Values from experiment

Measurements on MnS (298 K) yield a standard entropy of 78 J/(mol K).

Measurements on PbS (cubic) yield a standard entropy of 91 J/(mol K).

By experiment, one obtains for Ca3V2O8 (298 K) a standard entropy of 275 J/(mol K).

Measurements on KReO4 (298.15 K) yield a standard entropy of 168 J/(mol K).

Measurements on ThS (298.15 K) yield a standard entropy of 70 J/(mol K).

By experiment, one obtains for CuFeO2 (298 K) a standard entropy of 89 J/(mol K).

By experiment, one obtains for NaI(H2O)2 (298 K) a standard entropy of 196 J/(mol K).

By experiment, one obtains for ZrCl3 (298 K) a standard entropy of 146 J/(mol K).

Measurements on RbO2 (298 K) yield a standard entropy of 130 J/(mol K).

Measurements on Sn (grey, diamond, 298 K) yield a standard entropy of 45 J/(mol K).

By experiment, one obtains for HgI (298 K) a standard entropy of 121 J/(mol K).

Measurements on TiBr3 (298.15 K) yield a standard entropy of 176 J/(mol K).

Measurements on Ta (298 K) yield a standard entropy of 42 J/(mol K).

Measurements on BaBr2 (298 K) yield a standard entropy of 146 J/(mol K).

Measurements on CoAl (cubic, 298 K) yield a standard entropy of 54 J/(mol K).

By experiment, one obtains for ZnBr2(H2O)2 (298 K) a standard entropy of 235 J/(mol K).